Measurements on Ni79.5Mo2.5Fe18 (Mo-Permalloy, nominal composition from wt%) yield a saturation magnetisation of 0.867 T.
By experiment, one obtains for Ba4Zn2Fe36O60 (U-type hexaferrite, 300 K) a saturation magnetisation of 0.369 T.